Cu2MnIn (Fm-3m, L2_1 (Heusler), per Mn atom, from saturation magnetisation at 0 K) was studied experimentally, and its saturation moment per atom equals 1.01 μB.

As measured, MnSb (pyrrhotite type, per Mn atom, at 0 K) is found to have a saturation moment per atom of 3.53 μB.

Sr2FeMoO6 (double perovskite) was studied experimentally, and its saturation moment per atom equals 0.36 μB.

As measured, Ni3Mn (Pm-3m, Cu3Au type, ordered, annealed near 400 C, low temperature, highest value) is found to have a saturation moment per atom of 1.1 μB.

As measured, NdFe10SiC0.5 (I41/amd, powder, BaCd11 type, 4.2 K) is found to have a saturation moment per atom of 1.4 μB.

Nd3Fe27.0V2.0H4.0 (C2/m, powder, 4.2 K) was studied experimentally, and its saturation moment per atom equals 1.59 μB.

As measured, Fe3O4 (spinel) is found to have a saturation moment per atom of 0.586 μB.

As measured, YFe2 (0 K) is found to have a saturation moment per atom of 0.967 μB.